Experiment gives TiS3 (P21/m, ZrSe3 type, variant B, for Ti-S) a bond length of 2.358 Å.